Measured properties

composition	volume thermal expansion coefficient (measured) [10⁻⁶/K]
Mg (hcp, solid near melting point)	110
Mg3Al2(SiO4)3 (garnet, 673 K)	26
Mg2SiO4 (Pnma, olivine, 300 to 1673 K)	37.52
Sb (solid at the melting point)	33
KAl2AlSi3O10(OH)2 (muscovite)	25
Si (298 K)	7.5
Mn (three times linear coefficient)	69
Th (400 K)	35.6
MgO (crystalline, 298 K)	31
Al0.2Ga0.8PO4 (F-43m, high cristobalite, cubic, above transition at 506 C)	19.3
Ag (293 K)	58.2
POCl3 (90 to 194 K)	190
AlPO4 (F-43m, high cristobalite, cubic, above transition at 202 C)	5.75
Al2SiO5 (kyanite, 298 to 1073 K)	25.1
TiO2 (I41/amd, anatase, 1173 K)	21.7
AgCl (Fm-3m, rock salt, 300 K)	93
ZrSiO4 (I41/amd, zircon, 298 K)	9.1
Fe2SiO4 (olivine, 673 K)	30
CaAl2Si2O8 (anorthite)	15
CaMg0.5AlSi1.5O6 (C2/c, clinopyroxene, 298 to 973 K)	28.7
Cu (273 to 573 K)	56.49
KNa3Al4Si4O16 (nepheline, hexagonal, 298 K)	20.9
I2 (at about 0.9 of melting temperature)	270
V (three times linear coefficient)	25
ZnF2 (293 to 423 K)	34
AgGaSe2 (I-42d, powder, chalcopyrite, 301 K)	19.5
Fe3C (cementite)	37.5
Mg2SiO4 (forsterite, 1000 K)	38.1
MnF2 (P42/mnm, rutile, 298 K)	20.1
ZrCl4 (P2/c, monoclinic, 293 to 373 K)	89
ZnSiP2 (I-42d, 300 to 1400 K)	19.2
H2O (P63/mmc, ice Ih, 93 K)	30